Researchers measured Pb2B2O5 (incongruent) and found that its melting point is 491 °C.
Researchers measured Fe0.527Al0.473 (Pm-3m, B2) and found that its melting point is 1320 °C.
When SiO2 (cristobalite) is measured, the melting point is 1723 °C.
When HgGa2S4 (reported as congruent; other work finds incongruent melting) is measured, the melting point is 880 °C.
When Al6Si2O13 (Pbam, mullite, congruent) is measured, the melting point is 1850 °C.
Researchers measured CdS (hexagonal, approximate) and found that its melting point is 1480 °C.
Researchers measured BaS3 (incongruent) and found that its melting point is 554 °C.
When SrBr2(H2O)6 is measured, the melting point is 89 °C.
Researchers measured Tl2Te and found that its melting point is 412 °C.
Researchers measured Gd and found that its melting point is 1300 °C.
When CaS is measured, the melting point is 2450 °C.
When BaGa2SiS6 (trigonal, congruent) is measured, the melting point is 968 °C.
Researchers measured CeAl (incongruent (peritectic decomposition)) and found that its melting point is 845 °C.
Researchers measured PbS (Fm-3m, NaCl type) and found that its melting point is 1100 °C.
When NaThF5 is measured, the melting point is 760 °C.
Researchers measured Sm3InS6 (congruent) and found that its melting point is 1200 °C.